composition, source, cohesive energy [kJ/mol]
"Mn (atomization enthalpy at 298 K, not 0 K, 298 K)", measured, 283.3
Na (enthalpy of vaporization of the solid to atoms), measured, 109